Researchers measured Mg3B7O13Cl (boracite, at 500 Hz, along c) and found that its static permittivity is 8.2. Researchers measured Ta2O5 (film, thick film, MOCVD) and found that its static permittivity is 25. Researchers measured Al2O3 (sapphire, microwave, approximate, in the basal plane) and found that its static permittivity is 9.6. When Zn0.3Co0.7TiO3 (R-3, ceramic, ilmenite, microwave frequency, approximate value, sintered at 1150 C) is measured, the static permittivity is 23. Researchers measured PbZn0.2933Nb0.5867Ti0.12O3 (constant stress (free), along c) and found that its static permittivity is 612. Researchers measured CaZr0.985Ti0.015O3 (ceramic, at about 4 GHz) and found that its static permittivity is 29. When Ba2Sr3Nb4O15 (ceramic, microwave frequency) is measured, the static permittivity is 51. Researchers measured MgF2 (P42/mnm, sellaite, along c) and found that its static permittivity is 4.9. Researchers measured PbMg0.193Nb0.387Ti0.42O3 (tetragonal, single-domain, constant stress, along a, 298 K) and found that its static permittivity is 8630. Researchers measured NaCl and found that its static permittivity is 6.3. Researchers measured BaSO4 (barite, static; brachy axis, along a) and found that its static permittivity is 7. When BaTiO3 (ceramic) is measured, the static permittivity is 3180. Researchers measured CaCO3 (R-3c, calcite, at 10 kHz, in the basal plane, 290 to 295 K) and found that its static permittivity is 8.5. When NaI is measured, the static permittivity is 7.3. When BaTi0.89Sn0.11O3 (ceramic, R-O-T-C phase convergence, near four-phase convergence point, 298 K) is measured, the static permittivity is 12000. Researchers measured Se (crystalline, at 3 GHz, 298 K) and found that its static permittivity is 10. Researchers measured CdS (P63mc, wurtzite) and found that its static permittivity is 9.1. When Ba2NaNb5O15 (constant stress, along c) is measured, the static permittivity is 51. Researchers measured Bi0.425Na0.425Ba0.15Ti0.97Mn0.01Nb0.02O3 (ceramic) and found that its static permittivity is 500. Researchers measured NaClO3 (constant stress, at 1 kHz, along a, 301 K) and found that its static permittivity is 5.8. Researchers measured KNbO3 (orthorhombic, clamped, along x, 298 K) and found that its static permittivity is 37. Researchers measured Pb5Ge3O11 (constant strain (clamped), along c) and found that its static permittivity is 39. Researchers measured SiO2 (quartz) and found that its static permittivity is 4.2. When SiO2 (α-quartz, along c) is measured, the static permittivity is 4.7.